Values from experiment

## Cd (hcp, for Cd)
Experimental results
activation energy of diffusion: 0.83 eV